According to lab measurements, Al4(OH)8Si4O10(H2O)4 (Cm, halloysite, calculated from unit cell) has a density of 2.12 g/cm³.
In the laboratory, CaC2 (tetragonal) shows a density of 2.21 g/cm³.
According to lab measurements, Sr0.95NbO3 (perovskite, from unit-cell volume) has a density of 5.745 g/cm³.
In the laboratory, Zn2(PO4)(OH) (tarbuttite, yellowish natural crystals) shows a density of 4.12 g/cm³.
According to lab measurements, CaMg(CO3)2 (dolomite, 298 K) has a density of 2.872 g/cm³.
In the laboratory, CsGaHP3O10 (orthorhombic, calculated from X-ray cell) shows a density of 3.302 g/cm³.
In the laboratory, CoI2 (hexagonal, 298 K) shows a density of 5.6 g/cm³.
In the laboratory, Ca5(PO4)3F (apatite) shows a density of 3.21 g/cm³.